Experimental results

In the laboratory, Mn2SiO4 (at 589 nm, tephroite, least principal value) shows a refractive index of 1.78.

According to lab measurements, (K2S5O6)2(H2O)3 (at 589 nm, greatest principal value, 298 K) has a refractive index of 1.655.

In the laboratory, K5ThF9 (at 589 nm, middle principal value) shows a refractive index of 1.403.

In the laboratory, NaPO3 (at 589 nm, α, greatest principal value) shows a refractive index of 1.48.

In the laboratory, CsI (at 1500 nm, 293 K) shows a refractive index of 1.7494.

In the laboratory, P (tetragonal red (red P-IV), in the basal plane) shows a refractive index of 2.72.

According to lab measurements, Fe2TiO5 (Cmcm, at 671 nm, pseudobrookite, natural crystal, least principal value) has a refractive index of 2.38.

In the laboratory, ZnSiN2 (film, at 676.4 nm, TE min guided mode, assumed to be n_x, in the basal plane) shows a refractive index of 2.179.

In the laboratory, SiO2 (amorphous, at 300 nm, fused quartz) shows a refractive index of 1.488.

In the laboratory, MnCO3 (R-3c, at 589 nm, rhodochrosite, greatest principal value) shows a refractive index of 1.817.

According to lab measurements, Zr(NO3)4(H2O)5 (at 589 nm, triclinic, least principal value) has a refractive index of 1.6.

According to lab measurements, Na4B10O17(H2O)4 (at 589 nm, biringuccite, middle principal value) has a refractive index of 1.539.

In the laboratory, Li2SO4(H2O) (at 589 nm, monoclinic, greatest principal value) shows a refractive index of 1.488.

In the laboratory, Pb2As2O7 (at 589 nm, middle principal value) shows a refractive index of 2.03.

In the laboratory, K2S2O6 (at 313 nm, along c, 298 K) shows a refractive index of 1.568.

In the laboratory, InP shows a refractive index of 3.